{"formula": "CaMgSiO4 (incongruent)", "source": "measured", "melting point [°C]": 1498}
{"formula": "SiS2", "source": "measured", "melting point [°C]": 1090}
{"formula": "ThWB4", "source": "measured", "melting point [°C]": 2175}
{"formula": "NH4HF2 (solid)", "source": "measured", "melting point [°C]": 124.6}
{"formula": "LiI(H2O)3 (P63/mmc, H4_18 type)", "source": "measured", "melting point [°C]": 75.5}
{"formula": "Ni", "source": "measured", "melting point [°C]": 1446}
{"formula": "PbS", "source": "measured", "melting point [°C]": 1120}
{"formula": "Hg3Te2Cl2 (congruent)", "source": "measured", "melting point [°C]": 626}
{"formula": "CrO3 (approximate)", "source": "measured", "melting point [°C]": 197}
{"formula": "H2SO4(H2O)6.5", "source": "measured", "melting point [°C]": -52.88}
{"formula": "Cu2MnGeSe4 (incongruent)", "source": "measured", "melting point [°C]": 762}
{"formula": "Pu2S3 (approximate)", "source": "measured", "melting point [°C]": 1720}
{"formula": "CaTiSiO5 (titanite)", "source": "measured", "melting point [°C]": 1382}
{"formula": "CuI", "source": "measured", "melting point [°C]": 587}
{"formula": "GeCl4", "source": "measured", "melting point [°C]": -52}
{"formula": "CsBrCl2 (orthorhombic)", "source": "measured", "melting point [°C]": 205}
{"formula": "MgAl2O4 (spinel)", "source": "measured", "melting point [°C]": 2140}
{"formula": "ZnIn2Se4 (incongruent, peritectic)", "source": "measured", "melting point [°C]": 980}
{"formula": "Ho", "source": "measured", "melting point [°C]": 1490}
{"formula": "AlHI2", "source": "measured", "melting point [°C]": 80}
{"formula": "CdCr2S4 (Fd-3m, spinel)", "source": "measured", "melting point [°C]": 1105}
{"formula": "Al6Si2O13 (mullite, approximate)", "source": "measured", "melting point [°C]": 1830}
{"formula": "W", "source": "measured", "melting point [°C]": 3395}
{"formula": "TaN (melting or dissociation, not distinguished)", "source": "measured", "melting point [°C]": 3000}